Reported measurements

CdSe (hexagonal, point group 6mm) by measurement -> unit cell a = 4.298 Å
PuI3 (PuBr3 type) by measurement -> unit cell a = 4.33 Å